Values from experiment

As measured, AlN (ceramic, commercial sintered grade) is found to have a breakdown field of 0.15 MV/cm.
GaN (approximate value) was studied experimentally, and its breakdown field equals 3 MV/cm.
As measured, SiO2 (amorphous, film, thin film, best achievable) is found to have a breakdown field of 10 MV/cm.
(Ta2O5)0.92(TiO2)0.08 (film, β-Ta2O5 type, orthorhombic, approximate, on Si with thin interfacial oxide) was studied experimentally, and its breakdown field equals 3 MV/cm.
As measured, CdS (dielectric breakdown, approximate) is found to have a breakdown field of 2 MV/cm.
BeO (ceramic, 99% purity) was studied experimentally, and its breakdown field equals 0.138 MV/cm.
Ge (avalanche, doped, doping level misprinted in source, 298 K) was studied experimentally, and its breakdown field equals 0.23 MV/cm.
As measured, SiC (10H, avalanche breakdown, along c) is found to have a breakdown field of 4.6 MV/cm.
As measured, Ta2O5 (film, anodic 2200 A film, sputtered Ta counterelectrode, onset of current increase) is found to have a breakdown field of 0.68 MV/cm.
As measured, SiO2 (amorphous, film, CVD from silane and oxygen at 450 C, contains H) is found to have a breakdown field of 8 MV/cm.
As measured, Si3N4 (amorphous, film, laser CVD film, hydrogenated, 5 at.% O, 4 at.% C) is found to have a breakdown field of 2.5 MV/cm.
GaAs (at 1 kV operation) was studied experimentally, and its breakdown field equals 0.3 MV/cm.
SiO2 (amorphous, film, 10 nm film, two-step furnace oxidation, average catastrophic breakdown) was studied experimentally, and its breakdown field equals 13.5 MV/cm.
MgO (film, forward bias at 5 mA/cm2, deposited at 100 C on n-GaN with ECR oxygen plasma) was studied experimentally, and its breakdown field equals 1.2 MV/cm.
As measured, SiC (F-43m, 3C, critical field, depends on doping, 298 K) is found to have a breakdown field of 2 MV/cm.
As measured, KCl (rms optical field, 30 ps laser pulses, bulk) is found to have a breakdown field of 5.86 MV/cm.
PbZr0.52Ti0.48O3 (film, 0.5 wt% Nb2O5 added, 0.3 um sol-gel film, 298 K) was studied experimentally, and its breakdown field equals 1.27 MV/cm.
As measured, AlN is found to have a breakdown field of 6 MV/cm.
CdS (P63mc, wurtzite) was studied experimentally, and its breakdown field equals 1.6 MV/cm.
As measured, SiC (4H, low doping, below 1e15 cm-3) is found to have a breakdown field of 2.4 MV/cm.
SiC (film, 6H, maximum junction field at avalanche breakdown, net donor density above 1e17 cm-3, along c, 298 K) was studied experimentally, and its breakdown field equals 4.5 MV/cm.
As measured, Ta2O5 (film, anodic 2200 A film, evaporated Au counterelectrode, onset of current increase) is found to have a breakdown field of 4.12 MV/cm.
AlN (ceramic, technical insulator ceramic, not fully dense) was studied experimentally, and its breakdown field equals 0.15 MV/cm.
As measured, KBr (average of several sources, depends on thickness and test geometry, 298 K) is found to have a breakdown field of 0.7 MV/cm.